Experimental results

## VO2 (powder, monoclinic)
Lab-measured results
monoclinic angle β: 123 °

## Na2CuP1.5As0.5O7 (powder, β-Na2CuP2O7 type, alternative monoclinic cell setting with beta 147.24 deg, 298 K)
Lab-measured results
monoclinic angle β: 147 °

## Al2Si4O10(OH)2 (pyrophyllite, monoclinic)
Lab-measured results
monoclinic angle β: 100 °

## KTmP2O7 (NaFeP2O7 (I) type)
Lab-measured results
monoclinic angle β: 107 °

## Ho3Ni19B10 (298 K)
Lab-measured results
monoclinic angle β: 91 °

## KLaGeS4 (monoclinic, 115 K)
Lab-measured results
monoclinic angle β: 108 °

## FeAsSe (arsenopyrite type, 298 K)
Lab-measured results
monoclinic angle β: 113 °

## NbSe3 (monoclinic)
Lab-measured results
monoclinic angle β: 109 °

## Na2B4O7(H2O)10 (borax, 298 K)
Lab-measured results
monoclinic angle β: 107 °

## NaAlSi2O6 (jadeite)
Lab-measured results
monoclinic angle β: 108 °

## HoCrS3 (monoclinic)
Lab-measured results
monoclinic angle β: 95 °

## SmCl3(H2O)6 (monoclinic)
Lab-measured results
monoclinic angle β: 94 °

## MgWO4 (monoclinic)
Lab-measured results
monoclinic angle β: 91 °

## CaZn2(PO4)2(H2O)2 (parascholzite)
Lab-measured results
monoclinic angle β: 106 °

## Hg2(H2PO4)2 (P21/n setting)
Lab-measured results
monoclinic angle β: 92 °

## Be(OH)2 (clinobehoite)
Lab-measured results
monoclinic angle β: 99 °

## (NH4)2Ce(NO3)6
Lab-measured results
monoclinic angle β: 91 °

## Cs1.1Sn0.9Bi9.3Se15 (monoclinic)
Lab-measured results
monoclinic angle β: 103 °

## Ag4Hf(S2O7)4
Lab-measured results
monoclinic angle β: 117 °

## CdSbS2Br (monoclinic)
Lab-measured results
monoclinic angle β: 91 °

## Tl4SiSe4 (monoclinic)
Lab-measured results
monoclinic angle β: 100 °

## As2S3 (orpiment)
Lab-measured results
monoclinic angle β: 91 °

## N2H4 (monoclinic, frozen solid)
Lab-measured results
monoclinic angle β: 110 °

## Ca2B5O8(OH)2Cl (hilgardite)
Lab-measured results
monoclinic angle β: 90 °

## CsZnPO4 (form III, 298 K)
Lab-measured results
monoclinic angle β: 90 °

## Be(PO3)2 (monoclinic, below 96 C, 291 K)
Lab-measured results
monoclinic angle β: 91 °

## TaSe3 (TaSe3 type, monoclinic)
Lab-measured results
monoclinic angle β: 106 °

## Mn13Al4Sb2Si2O28 (katoptrite)
Lab-measured results
monoclinic angle β: 101 °

## Pb3Bi2S6 (xilingolite)
Lab-measured results
monoclinic angle β: 93 °

## KHCO3 (kalicinite)
Lab-measured results
monoclinic angle β: 105 °

## Ni3Sn4
Lab-measured results
monoclinic angle β: 105 °

## Ag2S (monoclinic, acute-angle cell setting)
Lab-measured results
monoclinic angle β: 55 °